Reported measurements

According to lab measurements, Bi (rhombohedral) has a shear modulus of 12.5 GPa. According to lab measurements, CaMgSi2O6 (diopside) has a shear modulus of 67 GPa. In the laboratory, CdF2 (Fm-3m, fluorite, Hill average of single-crystal constants, 295 K) shows a shear modulus of 32.62 GPa. According to lab measurements, Ni (polycrystal, commercially pure nickel, grade Ni200, 373 K) has a shear modulus of 77.9 GPa. In the laboratory, Ni shows a shear modulus of 74.5 GPa. According to lab measurements, Mg (single-crystal modulus for specimen axis along the given direction, along 44.5 deg from c) has a shear modulus of 18.04 GPa. In the laboratory, SiC (ceramic) shows a shear modulus of 200 GPa. According to lab measurements, InSb (F-43m, zincblende, isotropic polycrystal average) has a shear modulus of 24.2 GPa. According to lab measurements, Co has a shear modulus of 79 GPa. In the laboratory, CaO (Fm-3m, lime, Hill average from single-crystal moduli, 298 K) shows a shear modulus of 80.59 GPa. In the laboratory, TeO2 (paratellurite, isotropic average, 298 K) shows a shear modulus of 20.4 GPa. According to lab measurements, Al2O3 (ceramic) has a shear modulus of 153 GPa. According to lab measurements, Ni (hard) has a shear modulus of 83.9 GPa. In the laboratory, Cu (single-crystal modulus for specimen axis along the given direction, along [111]) shows a shear modulus of 30.4 GPa. According to lab measurements, Zn (polycrystal) has a shear modulus of 38.6 GPa. According to lab measurements, Fe2O3 (R-3c, polycrystal, hematite, polycrystalline average, 298 K) has a shear modulus of 91 GPa. In the laboratory, Ni2SiO4 (Pnma, olivine, Hill average of single-crystal constants, 298 K) shows a shear modulus of 80.7 GPa. According to lab measurements, Mg (120 K) has a shear modulus of 18.9 GPa. According to lab measurements, Cu0.7Zn0.3 (70/30 brass) has a shear modulus of 36.5 GPa. In the laboratory, RbF shows a shear modulus of 12.7 GPa. In the laboratory, Sb (isotropic aggregate, extrapolated to 0 K, averaged literature data, 0 K) shows a shear modulus of 21.57 GPa. According to lab measurements, KPb2Cl5 (P21/c, monoclinic, G44 component) has a shear modulus of 11 GPa. In the laboratory, Al (approximate engineering value) shows a shear modulus of 26 GPa. In the laboratory, KMgF3 (perovskite) shows a shear modulus of 47 GPa.